Values from experiment

In the laboratory, Ti0.903Mn0.097 (β (bcc), tracer diffusion, straight-line Arrhenius fit, for Ti) shows an activation energy of diffusion of 1.77 eV. According to lab measurements, PbBr2 (vacancy mechanism, for Br, 323 to 623 K) has an activation energy of diffusion of 0.31 eV. In the laboratory, Ge (for He, 1068 to 1145 K) shows an activation energy of diffusion of 0.69 eV. According to lab measurements, Si (for Si, 1128 to 1661 K) has an activation energy of diffusion of 4.76 eV. In the laboratory, KBr (powder, for Ag, 423 to 473 K) shows an activation energy of diffusion of 1.09 eV. According to lab measurements, Mo (for Ta, 2098 to 2449 K) has an activation energy of diffusion of 4.9 eV. In the laboratory, Ge (self-diffusion, for Ge) shows an activation energy of diffusion of 3.09 eV. In the laboratory, Si (for Co, 973 to 1373 K) shows an activation energy of diffusion of 0.37 eV. In the laboratory, Ti (α, for He, 888 to 993 K) shows an activation energy of diffusion of 0.69816 eV. According to lab measurements, SiO2 (amorphous, for Na) has an activation energy of diffusion of 1.5 eV. According to lab measurements, Si (interstitial solute, for H) has an activation energy of diffusion of 0.48 eV. In the laboratory, Ge (apparent diffusivity, dissociative mechanism, for Ag) shows an activation energy of diffusion of 1 eV. According to lab measurements, Be (for Be, in the basal plane) has an activation energy of diffusion of 1.6305 eV. In the laboratory, K (for K) shows an activation energy of diffusion of 0.4 eV. According to lab measurements, V (interstitial migration energy, for N) has an activation energy of diffusion of 1.5 eV. In the laboratory, Fe (Fm-3m, γ, for Ni) shows an activation energy of diffusion of 2.8664 eV.